Measured properties

Experiments find that Mn3GaC has a Curie temperature of 248 K.
Experiments find that NdFe5.72Co4.28SiC0.5 (I41/amd, polycrystal, BaCd11 type) has a Curie temperature of 626 K.
Experiment gives Fe2O3 (maghemite (gamma)) a Curie temperature of 948 K.
Experiments find that Y2Ni17 has a Curie temperature of 160 K.